Silver metaniobate (AgNbO3) is a semiconductor. Its band gap is 2.8 eV.

Lithium metaniobate (LiNbO3) possesses a band gap of approximately 4.0 eV.

What is the band gap of NbRh? It has none, as it is a metal.

Ti75Nb25 has a band gap of 0 eV. It is a metal.